MoSi2 (ceramic, 298 to 773 K) | experimental | linear thermal expansion coefficient 7.9 10⁻⁶/K
Be17Hf2 (β, provisional smoothed values, 10% uncertainty, 1000 K) | experimental | linear thermal expansion coefficient 16.9 10⁻⁶/K
CeO2 (Fm-3m, fluorite, 293 to 1473 K) | experimental | linear thermal expansion coefficient 11.6 10⁻⁶/K
Al (polycrystal, commercial purity (1100), 293 to 473 K) | experimental | linear thermal expansion coefficient 24.7 10⁻⁶/K
V (Im-3m, bcc, 273 to 373 K) | experimental | linear thermal expansion coefficient 7.7 10⁻⁶/K
FeTe2 (along a, 400 K) | experimental | linear thermal expansion coefficient 24 10⁻⁶/K
CoFe2O4 (spinel, 1073 K) | experimental | linear thermal expansion coefficient 12.1 10⁻⁶/K
GeO2 (amorphous, 373 to 573 K) | experimental | linear thermal expansion coefficient 7.3 10⁻⁶/K
Pt0.892Rh0.108 (293 to 1473 K) | experimental | linear thermal expansion coefficient 11.3 10⁻⁶/K
SiC (ceramic, α, ceramic of density 3.14 g/cm3, 1273 K) | experimental | linear thermal expansion coefficient 4.2 10⁻⁶/K
Al23O27N5 (ceramic, AlON, 303 to 1173 K) | experimental | linear thermal expansion coefficient 7.5 10⁻⁶/K
La0.9Sr0.1CrO3 | experimental | linear thermal expansion coefficient 10.7 10⁻⁶/K
Yb (293 K) | experimental | linear thermal expansion coefficient 24.6 10⁻⁶/K
CaAl4O7 (ceramic, mean coefficient up to the stated temperature, 1173 K) | experimental | linear thermal expansion coefficient 4.1 10⁻⁶/K
La0.7Sr0.3MnO3 (oxygen-excess (3+δ), low-temperature range without chemical expansion, 298 to 773 K) | experimental | linear thermal expansion coefficient 14.2 10⁻⁶/K
Al2O3 (293 to 2073 K) | experimental | linear thermal expansion coefficient 10.6 10⁻⁶/K